Reported measurements

Experiment gives CuSbS2 (chalcostibite, 3d5/2, thermally treated sample, after surface cleaning, for Sb) a core-level binding energy of 529.19 eV.

Experiment gives AlBr3 (2p, for Al) a core-level binding energy of 75.4 eV.

Experiments find that NaPdF4 (3d3/2, for Pd) has a core-level binding energy of 343.7 eV.

Experiment gives Mg(OH)2 (1s, for O) a core-level binding energy of 530.9 eV.

Experiments find that Li2Si2O5 (amorphous, O 1s, non-bridging oxygen, pristine glass, for O) has a core-level binding energy of 528.8 eV.

Experiments find that TiO2 (film, O 1s, oxide component, surface covered with dodecyl phosphate monolayer, C 1s at 285.0 eV, for O) has a core-level binding energy of 530.1 eV.

Experiments find that Cs11O3Rb7 (4p1/2, for Cs) has a core-level binding energy of 171.9 eV.

Experiments find that NiO (film, O 1s, component in electroplated nickel coating, for O) has a core-level binding energy of 529.6 eV.

Experiments find that Na2SeO4 (Se 3p3/2, for Se) has a core-level binding energy of 164.6 eV.

Experiment gives Se (amorphous, Se 3p, spin-orbit component not resolved, for Se) a core-level binding energy of 161.4 eV.

Experiment gives Am(OH)3 (4f7/2, for Am) a core-level binding energy of 449.3 eV.

Experiments find that Si ((001) face, 4e+19 carriers per cm³, 2p3/2, p+ type, under thermal SiO2, includes surface band bending, for Si) has a core-level binding energy of 99 eV.

Experiment gives Gd2O3 (3d5/2, relative to vacuum level, for Gd) a core-level binding energy of 1193 eV.

Experiments find that Ce2Mo4O15 (3d5/2, approximate, referenced to C 1s = 284.6 eV, for Mo) has a core-level binding energy of 232.6 eV.

Experiments find that Au (4d5/2, for Au) has a core-level binding energy of 335 eV.

Experiment gives Se (3p1/2, for Se) a core-level binding energy of 168 eV.

Experiments find that Mg(OH)2 (O 1s, for O) has a core-level binding energy of 531.8 eV.

Experiment gives TeO2 (O 1s, average of database entries, for O) a core-level binding energy of 530.4 eV.

Experiments find that PbS (Fm-3m, galena, S 2p3/2, referenced to Au 4f7/2 at 84.0 eV, for S) has a core-level binding energy of 160.7 eV.

Experiment gives Li2O (Li 1s, for Li) a core-level binding energy of 54 eV.

Experiment gives ZnO (P63mc, film, wurtzite, F 1s, substitutional F dopant, 0.7 at.% F, for F) a core-level binding energy of 684.6 eV.

Experiments find that FeO (2p, for Fe) has a core-level binding energy of 709.4 eV.

Experiment gives C (Fd-3m, diamond, 1s, for C) a core-level binding energy of 285.2 eV.

Experiments find that Pm (4d5/2, for Pm) has a core-level binding energy of 120 eV.

Experiments find that Cu (3p, Fermi level reference, for Cu) has a core-level binding energy of 75.2 eV.

Experiments find that Sb2O3 (3d5/2, for Sb) has a core-level binding energy of 529.8 eV.

Experiment gives LaMnO3.15 (powder, 1s, lattice oxide component, for O) a core-level binding energy of 529.2 eV.

Experiments find that V2O5 (1s, C 1s = 285.0 eV reference, for O) has a core-level binding energy of 530.7 eV.

Experiments find that La2O3 (1s, referenced to C 1s at 285.0 eV, for O) has a core-level binding energy of 529 eV.

Experiment gives PbS (galena, S 2p (fused 2p3/2,1/2 line), sulfide component, naturally weathered surface, for S) a core-level binding energy of 160.4 eV.

Experiments find that SrMn0.98Fe0.02O3 (P63/mmc, powder, hexagonal, 2p1/2, Mn4+ component, for Mn) has a core-level binding energy of 655.5 eV.

Experiments find that Rb (bcc, 4p, bulk component, for Rb) has a core-level binding energy of 14.94 eV.